- Mg2SiO4 (Pnma, forsterite, mean over Mg(2) octahedron, for Mg-O, 298 K): bond length (experimental) 2.129 Å
- PbS (for Pb-S): bond length (experimental) 2.97 Å
- TiO2 (Pbcn, TiO2 II, high-pressure phase (40 kbar, 450 C), for Ti-O): bond length (experimental) 1.91 Å
- CuSO4(H2O)5 (water 4, H2, for O-H): bond length (experimental) 0.94 Å
- Fe2Si2O6 (Pbca, orthoferrosilite, mean of 4, SiA site, for Si-O): bond length (experimental) 1.626 Å
- Ca3Er3Ge2BO13 (F-43m, other of two Ge sites, for Ge-O): bond length (experimental) 1.79 Å
- NaSb (for Sb-Sb): bond length (experimental) 2.845 Å
- Mg(PO2Cl2)2(POCl3)2 (P-1, P(2)-Cl(5), POCl3 group, for P-Cl): bond length (experimental) 1.944 Å